Laboratory data

Measurements on EuNb8O14 yield a unit cell of a = 9.277 Å, b = 10.311 Å, c = 5.964 Å.

By experiment, one obtains for U3O8 (α, orthorhombic) a unit cell of a = 6.715 Å, b = 11.96 Å, c = 4.146 Å.

By experiment, one obtains for Na (Im-3m, bcc (A2), 293 K) a unit cell of a = 4.276 Å.

Measurements on Ca3SiO5 (M3, alite, monoclinic subcell) yield a unit cell of a = 12.235 Å, b = 7.073 Å, c = 9.298 Å.

By experiment, one obtains for Fe (Fm-3m, γ (fcc), high-temperature phase, stable 910-1400 C) a unit cell of a = 3.64 Å.

By experiment, one obtains for Zn2SiO4 (R-3, willemite) a unit cell of a = 13.96 Å, c = 9.34 Å.

Measurements on Y3Al5O12 (polycrystal, cubic, Sm-doped) yield a unit cell of a = 11.976 Å.

Measurements on Ag0.5Pb1.75GeSeS3 (cubic) yield a unit cell of a = 14.157 Å.